Experimental results

Experiment gives Ti5Si3 a unit cell of a = 7.448 Å, c = 5.114 Å.
Experiments find that Zn3Cu2(OH)6(SO4)2(H2O)4 (christelite) has a unit cell of b = 6.336 Å, c = 10.47 Å.
Experiment gives Zr (Im-3m, beta, A2, bcc, high-temperature phase, stable above 862 C) a unit cell of a = 3.62 Å.
Experiments find that Pr (Fm-3m, A1 (fcc)) has a unit cell of a = 5.183 Å.